Experimental results

formula	highest zone-centre phonon (measured) [cm⁻¹]
C (P63/mmc, graphite, E2u intralayer mode, IR active)	1590
TiO2 (P42/mnm, rutile, B2g, highest Raman-active mode)	826
Fe0.9Cu0.1NbO4 (P2/c, monoclinic, Ag, highest Raman-active mode)	822